Values from experiment

[measured] NaI (isothermal, 298 K): bulk modulus = 14.87 GPa
[measured] NH4Br (solid, from single-crystal elastic constants, cubic, 320 K): bulk modulus = 16.4 GPa
[measured] KCl: bulk modulus = 18.5 GPa
[measured] Mg3Al2Si3O12 (Ia-3d, pyrope, 300 K): bulk modulus = 169 GPa
[measured] In (face-centered tetragonal): bulk modulus = 41.1 GPa
[measured] CaAl2Si2O8 (P-1, anorthite P-1, isothermal, K' fixed at 4, Al-Si order parameter 0.82): bulk modulus = 81 GPa
[measured] KCl (isothermal, 300 K): bulk modulus = 17 GPa
[measured] Al (isothermal, 913 K): bulk modulus = 56.7 GPa
[measured] SmAlO3 (perovskite, adiabatic aggregate value): bulk modulus = 198 GPa
[measured] Ni2SiO4 (Fd-3m, powder, spinel, isothermal, Birch-Murnaghan fit with pressure derivative fixed at 4, 296 K): bulk modulus = 214 GPa
[measured] TiO2 (I41/amd, anatase, isothermal): bulk modulus = 179 GPa
[measured] Fe2SiO4 (Fd-3m, spinel, linear P-V fit): bulk modulus = 196 GPa
[measured] Ca: bulk modulus = 18.26 GPa
[measured] Ru (P63/mmc, hcp, annealed, 298 K): bulk modulus = 292 GPa
[measured] Mg: bulk modulus = 35.5 GPa
[measured] Al2O3 (R-3c, polycrystal, corundum, 298 K): bulk modulus = 254 GPa
[measured] BaFe1.39Cr0.61As2 (I4/mmm, ThCr2Si2 type tetragonal, 298 K): bulk modulus = 57.2 GPa
[measured] Ge (measurement temperature between 1 and 300 K): bulk modulus = 77.2 GPa
[measured] NiO (isothermal, 298 K): bulk modulus = 199 GPa
[measured] Ne (solid, solid, below room temperature): bulk modulus = 1 GPa
[measured] FeS2 (Pa-3, pyrite, 298 K): bulk modulus = 140 GPa
[measured] SiO2 (quartz, isothermal, 298 K): bulk modulus = 37.42 GPa
[measured] Ta (fiber): bulk modulus = 196.5 GPa
[measured] ZnO (P63mc, polycrystal, zincite, adiabatic, 99% dense, 298 K): bulk modulus = 139.4 GPa
[measured] KMnF3 (Pm-3m, cubic perovskite, adiabatic, from single-crystal elastic constants, 298 K): bulk modulus = 64.89 GPa
[measured] W (Im-3m, bcc): bulk modulus = 311 GPa
[measured] NaCl (isothermal): bulk modulus = 23.2 GPa
[measured] GaSb (polycrystal, 298 K): bulk modulus = 56 GPa
[measured] RbBr (isothermal, extrapolated to 0 K): bulk modulus = 15 GPa
[measured] Ho: bulk modulus = 40.2 GPa
[measured] SiC (polycrystal, 298 K): bulk modulus = 210 GPa
[measured] PbS (Fm-3m, rocksalt (B1)): bulk modulus = 62.8 GPa